Reported measurements

Nb0.6Ti0.4 (chemical interdiffusion, smoothed against composition, for Nb, 1273 to 1863 K) by measurement -> diffusion prefactor D0 0.0032 cm²/s
Cd (for Cd, along c, 420 to 600 K) by measurement -> diffusion prefactor D0 0.12 cm²/s
Cu (polycrystal, for Cu) by measurement -> diffusion prefactor D0 0.33 cm²/s
Cr0.25Fe0.75 (interdiffusion, for Cr-Fe, 974 to 1124 K) by measurement -> diffusion prefactor D0 15 cm²/s
SiO2 (amorphous, second of two listed sets, activation energy 2.14 eV, for Au) by measurement -> diffusion prefactor D0 1.52e-07 cm²/s
Ti (polycrystal, β, first of two listed Arrhenius terms, for Co, 1173 to 1873 K) by measurement -> diffusion prefactor D0 0.012 cm²/s
Pb0.129Tl0.871 (polycrystal, for Pb, 479 to 596 K) by measurement -> diffusion prefactor D0 17 cm²/s
Ca5(PO4)3F (apatite, for He) by measurement -> diffusion prefactor D0 50 cm²/s
KAlSi3O8 (orthoclase, natural homogeneous orthoclase, for Ar) by measurement -> diffusion prefactor D0 0.0098 cm²/s
Ta (for D) by measurement -> diffusion prefactor D0 0.00046 cm²/s
Cu0.834Sn0.166 (β, for Sn, 813 to 1008 K) by measurement -> diffusion prefactor D0 0.22 cm²/s
CdTe (saturated Cd pressure, for In, 773 to 1123 K) by measurement -> diffusion prefactor D0 117 cm²/s
Nb (intrinsic diffusion coefficient, for Mo) by measurement -> diffusion prefactor D0 920 cm²/s
Co (paramagnetic, for Co) by measurement -> diffusion prefactor D0 0.83 cm²/s
V (for V, 1273 to 1673 K) by measurement -> diffusion prefactor D0 0.011 cm²/s
Nb (for K, 1173 to 1373 K) by measurement -> diffusion prefactor D0 2.38e-07 cm²/s